Reported measurements

composition, source, Knoop hardness [kgf/mm²]
"CaF2 (Fm-3m, (001) face, fluorite, along [100])", measured, 178